Researchers measured MgFe2O4 (spinel, octahedral site, formed in olivine heated 1 h at 1200 °C, for Fe, 298 K) and found that its hyperfine field is 50 T.